When Na (approximate value) is measured, the Debye temperature is 150 K.
Researchers measured Re0.70Os0.30 (P63/mmc, A3 (hcp), low-temperature limit, calorimetric) and found that its Debye temperature is 351 K.
Researchers measured CaMgSiO4 (monticellite, elastic) and found that its Debye temperature is 570 K.
Researchers measured CaMgSi2O6 (diopside, elastic, 298 K) and found that its Debye temperature is 662 K.
Researchers measured TiN and found that its Debye temperature is 650 K.
Researchers measured In (elastic) and found that its Debye temperature is 78 K.
When CuBr (F-43m) is measured, the Debye temperature is 163 K.
When KBr (Debye fit near T = 0.3 theta, calorimetric) is measured, the Debye temperature is 180 K.
When Cu (from specific heat near T = half the Debye temperature, calorimetric) is measured, the Debye temperature is 310 K.
Researchers measured Tb (from measurements near half the Debye temperature) and found that its Debye temperature is 175 K.
Researchers measured Ir (approximate value) and found that its Debye temperature is 285 K.
When CaF2 (from specific heat at T near half the Debye temperature, calorimetric) is measured, the Debye temperature is 470 K.
Researchers measured CaF2 (calorimetric) and found that its Debye temperature is 470 K.
When GaAs (calorimetric, 200 K) is measured, the Debye temperature is 358 K.
Researchers measured KBr (low-temperature value, near 0 K) and found that its Debye temperature is 174 K.
Researchers measured Y (fit at T near theta/2, calorimetric) and found that its Debye temperature is 230 K.